Experimental results

formula, source, band gap [eV]
"ZnS (P63mc, wurtzite)", lab-measured, 3.6